Laboratory data

By experiment, one obtains for Be3N2 (α, cubic) a density of 2.71 g/cm³.
By experiment, one obtains for Gd (hcp, 297 K) a density of 7.901 g/cm³.